By experiment, one obtains for NiAs (P63/mmc, nickeline) a density of 7.8 g/cm³.
By experiment, one obtains for CdS (hexagonal, 298 K) a density of 4.8 g/cm³.
Measurements on LuB12 (Fm-3m, UB12 type) yield a density of 4.9 g/cm³.
By experiment, one obtains for YAlO3 (approximate) a density of 5.3 g/cm³.
By experiment, one obtains for KAlSi3O8 (microcline, natural amazonite, contains some Rb and Cs) a density of 2.6 g/cm³.
By experiment, one obtains for RaF2 (Fm-3m, C1) a density of 6.8 g/cm³.
By experiment, one obtains for Fe (vacuum-melted electrolytic iron) a density of 7.9 g/cm³.
Measurements on Au2Bi (maldonite, specific gravity of mineral) yield a density of 15 g/cm³.
Measurements on La0.85Sr0.15Ga0.9Mg0.1O3 (Pnma, orthorhombic) yield a density of 6.8 g/cm³.
By experiment, one obtains for Zr0.82Y0.36O2.18 (cubic) a density of 5.8 g/cm³.
Measurements on Nd4(GeS4)3 (rhombohedral, hexagonal axes, calculated from X-ray cell) yield a density of 4.6 g/cm³.
Measurements on Tl6Ge2Te6 (triclinic, calculated from X-ray cell) yield a density of 7.7 g/cm³.
Measurements on TiF3 (rhombohedral) yield a density of 3 g/cm³.
Measurements on TlYTe2 (monoclinic) yield a density of 6.7 g/cm³.
Measurements on Ga2S3 (β, 300 K) yield a density of 3.6 g/cm³.
By experiment, one obtains for Xe (Fm-3m, fcc, 88 K) a density of 3.7 g/cm³.
Measurements on Pu (monoclinic) yield a density of 19 g/cm³.
Measurements on ZrSiO4 (zircon, alpha (non-metamict) form) yield a density of 4.7 g/cm³.
By experiment, one obtains for Li10GeP2S12 (tetragonal, calculated from X-ray cell, 298 K) a density of 2 g/cm³.
By experiment, one obtains for FeAs2 (lollingite) a density of 7.4 g/cm³.
By experiment, one obtains for Pd0.953Ru0.047 (from specific gravity) a density of 12 g/cm³.
Measurements on Ca0.5Th0.5AsO4 (I41/amd, zircon, X-ray density from lattice constants) yield a density of 5.5 g/cm³.
Measurements on Co(NH3)3(NO2)3 yield a density of 2 g/cm³.
Measurements on Mg (printed as specific gravity) yield a density of 1.7 g/cm³.